## Ti (polycrystal, commercially pure, 293 to 373 K)
Measured results
linear thermal expansion coefficient: 8.2 10⁻⁶/K

## CdHg(SCN)4 (in the basal plane, 298 to 473 K)
Measured results
linear thermal expansion coefficient: -19.3 10⁻⁶/K

## Nb3Sn (1300 K)
Measured results
linear thermal expansion coefficient: 9.9 10⁻⁶/K

## ThO2
Measured results
linear thermal expansion coefficient: 9.7 10⁻⁶/K

## Mg2Al4Si5O18 (ceramic, cordierite)
Measured results
linear thermal expansion coefficient: 1.55 10⁻⁶/K

## MoSi2 (tetragonal, in the basal plane, 293 to 1343 K)
Measured results
linear thermal expansion coefficient: 8.25 10⁻⁶/K

## Cu (oxygen-free copper TU1)
Measured results
linear thermal expansion coefficient: 17.6 10⁻⁶/K

## InAs
Measured results
linear thermal expansion coefficient: 5.2 10⁻⁶/K

## MoSi2 (ceramic, mean up to 500 C)
Measured results
linear thermal expansion coefficient: 7.8 10⁻⁶/K

## Be3Al2Si6O18 (beryl, along c, 273 K)
Measured results
linear thermal expansion coefficient: -1.52 10⁻⁶/K

## Ti (commercially pure, 298 K)
Measured results
linear thermal expansion coefficient: 8.8 10⁻⁶/K

## ZrW2O8 (ceramic, 323 to 473 K)
Measured results
linear thermal expansion coefficient: -10.3 10⁻⁶/K